Experiment gives Pr (sublimation enthalpy to monatomic gas at 298 K, 298 K) a cohesive energy of 355.6 kJ/mol. Experiments find that Y (standard enthalpy of atomisation from the element's standard state, not 0 K energy) has a cohesive energy of 424 kJ/mol. Experiment gives Nb (enthalpy of atomization at 298.15 K, 298.15 K) a cohesive energy of 725.9 kJ/mol. Experiments find that Re (enthalpy of atomisation at 298 K, 298.15 K) has a cohesive energy of 769.9 kJ/mol. Experiments find that Mo (Im-3m, bcc, enthalpy of formation of monatomic gas) has a cohesive energy of 664 kJ/mol. Experiments find that Cu (ccp, atomization enthalpy at 298.15 K, not 0 K, 298.15 K) has a cohesive energy of 337.6 kJ/mol. Experiments find that Y (P63/mmc, hcp, standard enthalpy of atomization, 298 K) has a cohesive energy of 423 kJ/mol. Experiments find that Ac (enthalpy of atomisation at 298 K, not 0 K, 298 K) has a cohesive energy of 406 kJ/mol. Experiment gives Po (sublimation enthalpy at 298 K, 298 K) a cohesive energy of 147 kJ/mol. Experiments find that LiI (298 K) has a cohesive energy of 536.62 kJ/mol. Experiments find that P has a cohesive energy of 332 kJ/mol. Experiment gives U (heat of atomisation) a cohesive energy of 531 kJ/mol. Experiments find that Cd (atomisation enthalpy at 298 K, 298 K) has a cohesive energy of 112.01 kJ/mol. Experiments find that Na (heat of atomization at 25 C, 298 K) has a cohesive energy of 109 kJ/mol. Experiment gives S (atomisation enthalpy at 298 K, 298 K) a cohesive energy of 277.17 kJ/mol. Experiments find that Na (enthalpy of atomization) has a cohesive energy of 108 kJ/mol.